By experiment, one obtains for Sn (pure, 473 K) a thermal conductivity of 58.6 W/(m K).

Measurements on SiC (high-purity particles) yield a thermal conductivity of 490 W/(m K).

By experiment, one obtains for TlInTe2 (lattice part, 673 K) a thermal conductivity of 0.31 W/(m K).

By experiment, one obtains for CaF2 (300 K) a thermal conductivity of 10 W/(m K).

By experiment, one obtains for TiC (film, CVD coating on cemented carbide) a thermal conductivity of 33.5 W/(m K).

Measurements on BeO (hexagonal, 1478 K) yield a thermal conductivity of 17.2 W/(m K).

By experiment, one obtains for Ag (99%+ purity, 293 K) a thermal conductivity of 456 W/(m K).

By experiment, one obtains for Rb (Im-3m, bcc, 273 K) a thermal conductivity of 58.3 W/(m K).

Measurements on NaAlSi3O8 (albite, 293 K) yield a thermal conductivity of 2.14 W/(m K).

Measurements on Sb2Te3 (In doped, along c, 298 K) yield a thermal conductivity of 2.4 W/(m K).

Measurements on ThO2 (ceramic, dense, fine-grained, typical value, 298 K) yield a thermal conductivity of 14 W/(m K).

Measurements on Sn (normal state, typical, depends on purity, 0.6 K) yield a thermal conductivity of 4500 W/(m K).